As measured, ZnO (oxidised catalyst surface, initial differential heat, for CO2, 273 to 293 K) is found to have a heat of adsorption of 13 kcal/mol.
As measured, C (powder, graphite, isosteric, zero-coverage limit, carbon black graphitized at 2700 C, for Ar, 77.5 to 90.1 K) is found to have a heat of adsorption of 2.28 kcal/mol.
Fe (film, initial heat, evaporated film, for C2H4) was studied experimentally, and its heat of adsorption equals 68 kcal/mol.
C (powder, uncoated graphitized carbon, low coverage, for ethylbenzene, 373 to 423 K) was studied experimentally, and its heat of adsorption equals 12.7 kcal/mol.
Ni (film, constant with coverage, immobile layer, for H2, 90 K) was studied experimentally, and its heat of adsorption equals 22 kcal/mol.
As measured, Ni (powder, initial heat, for H2) is found to have a heat of adsorption of 24 kcal/mol.
Ir ((111) face, fcc, for H) was studied experimentally, and its heat of adsorption equals 63 kcal/mol.
As measured, Ni ((110) face, for CO) is found to have a heat of adsorption of 25 kcal/mol.